Reported measurements

formula	transition pressure (measured) [GPa]
Fe (bcc, shock-induced transition, longitudinal stress)	13
Fe (α, to ε phase, under shock loading)	13
FeO (Fm-3m, NaCl type, to rhombohedral structure; nonstoichiometric FexO; depends on deviatoric stress, 298 K)	16
KCl (Fm-3m, B1, to B2, plastic wave stress extrapolated to infinite sample thickness, 603 K)	2.1
EuF2 (Fm-3m, fluorite, to PbCl2 type)	11
Na2CsC60 (Pa-3, powder, primitive cubic, to monoclinic polymer, onset, coexists to 1.05 GPa, 298 K)	0.74
AlSb (beta-Sn type, to unknown phase, onset on loading)	43
ZrSiO4 (I41/amd, zircon, to reidite, onset on compression, 473 K)	16
PbO2 (P42/mnm, β (rutile type), to α-PbO2 (columbite type), approximate)	0.86
MnWO4 (P2/c, wolframite, to triclinic P-1)	20.1
GaSb (F-43m, zincblende, to beta-Sn structure, on loading)	6.2
NH4NO3 (solid, between phases I and II, 437.7 K)	0.4903